Experimental results

compound & method & Néel temperature [K] \\
\hline
MnRh (Pm-3m) & experiment & 170 \\
CeRu2Al10 & experiment & 27.3 \\
KCr3(SO4)2(OH)6 (jarosite) & experiment & 1.5 \\
CaMnO3 (perovskite, G-type antiferromagnet) & experiment & 120 \\
Sr2Mn3As2O2 (Mn2 sublattice (Mn-As layers)) & experiment & 340 \\
Ca(Fe0.968Co0.032)2As2 (combined spin-density-wave and structural transition) & experiment & 148 \\
LaFeAsO (Cmme, polycrystal, orthorhombic, Fe sublattice, spin-density wave) & experiment & 137 \\
NaFeO2 (β, orthorhombic) & experiment & 723 \\
Fe0.94S & experiment & 600 \\
La2CuO4 (powder, orthorhombic distorted K2NiF4 type, approximate; highest among samples of slightly different oxygen content) & experiment & 290 \\
GdMo6S8 (Chevrel phase) & experiment & 0.82 \\
AgFeO2 (delafossite) & experiment & 16 \\
DySb (Fm-3m, NaCl type, approximate, first-order transition, zero field) & experiment & 9.5 \\
Fe7Si8O22(OH)2 (grunerite) & experiment & 47 \\
Cs2FeF5(H2O) & experiment & 2.4 \\
Ce3Al11 (La3Al11 type, transition from ferromagnetic to modulated phase on cooling) & experiment & 3.2 \\